Experimental results

As measured, InSn2Br5 (shortest of four Sn-X bonds, for Sn-Br) is found to have a bond length of 2.79 Å.
LaCrO3 (perovskite, Cr-O1, for Cr-O) was studied experimentally, and its bond length equals 1.974 Å.
As measured, NaNH4SeO4(H2O)2 (II, Na(I)-O12, for Na-O, 148 K) is found to have a bond length of 2.44 Å.
As measured, V4O7 (Magnéli, insulating phase, V1-V2 sites, insulating phase, for V-V, 120 K) is found to have a bond length of 2.78 Å.
As measured, HoPd3S4 (Pm-3n, powder, NaPt3O4 type, for Pd-S) is found to have a bond length of 2.3457 Å.
As measured, BaZnSb2 (I4/mmm, SrZnBi2 type, for Zn-Sb) is found to have a bond length of 2.77 Å.
As measured, Ho7FeI12 (R-3, shorter of two cluster distances, for Ho-Ho) is found to have a bond length of 3.6394 Å.
SmPd3S4 (Pm-3n, powder, NaPt3O4 type, for Sm-S) was studied experimentally, and its bond length equals 2.8878 Å.
CaRuO3 (Cmcm, post-perovskite (CaIrO3 type), average over octahedron, for Ru-O) was studied experimentally, and its bond length equals 2.008 Å.
SnHPO3 (average of the three bonds in the pyramidal Sn(II) site, for Sn-O) was studied experimentally, and its bond length equals 2.17 Å.
RbH (for Rb-H) was studied experimentally, and its bond length equals 3.019 Å.
TcCl4 (shortest (terminal) of three M-X distances in the MX6 octahedron, for Tc-Cl) was studied experimentally, and its bond length equals 2.242 Å.
Ir2P (Fm-3m, fluorite, for Ir-P) was studied experimentally, and its bond length equals 2.4 Å.
As measured, CdTe (for Cd-Te) is found to have a bond length of 2.807 Å.
As measured, CuEu2S3 (Pnma, Eu(II) site, shortest, for Eu-S) is found to have a bond length of 2.982 Å.
NaVS2 (for Na-S) was studied experimentally, and its bond length equals 2.85 Å.